Values from experiment

| composition | unit cell, experimental |
|---|---|
| Cd (hcp) | a = 2.97 Å |
| LaSn3 (powder, 293 K) | a = 4.768 Å |
| CePt0.25Ga3.75 (I4/mmm, BaAl4 type) | a = 4.348 Å, c = 10.138 Å |
| MgSO4(Na2SO4)3 (vanthoffite) | a = 9.797 Å, b = 9.217 Å, c = 8.199 Å |
| Be3Al2Si6O18 (P6/mcc, beryl) | a = 9.19 Å |
| HoB4 (P4/mbm, UB4 type) | a = 7.086 Å, c = 4.008 Å |
| TeBr4 (monoclinic) | a = 17.75 Å, b = 10.89 Å, c = 15.88 Å |
| Mg0.2125Al0.425Mn2.3625O4 (tetragonal spinel) | a = 8.08 Å, c = 9 Å |
| Tl3P3O9 | a = 12.035 Å, b = 18.74 Å, c = 8.94 Å |
| Pb5Bi6Se14 (monoclinic) | b = 4.201 Å |
| BaSeO4 (baryte type) | a = 9.006 Å, b = 5.69 Å, c = 7.353 Å |
| Ni3Sn4 (Ni3Sn4 type) | a = 12.196 Å |